Reported measurements

Co (100 K) was studied experimentally, and its thermal conductivity equals 167 W/(m K). Ni0.78Cr0.22 (573 K) was studied experimentally, and its thermal conductivity equals 17 W/(m K). CaCO3 (Pnma, polycrystal, aragonite, mineral aggregate, average over orientations, 298 K) was studied experimentally, and its thermal conductivity equals 2.2 W/(m K). As measured, WB is found to have a thermal conductivity of 47 W/(m K). As measured, C (diamond, type IIa, electric insulator, high purity, 300 K) is found to have a thermal conductivity of 2300 W/(m K). Si3N4 (ceramic, sintered, 293 K) was studied experimentally, and its thermal conductivity equals 25 W/(m K). As measured, Mo (1144 K) is found to have a thermal conductivity of 106 W/(m K). HfNiSn (F-43m, half-Heusler, MgAgAs type, 298 K) was studied experimentally, and its thermal conductivity equals 7 W/(m K).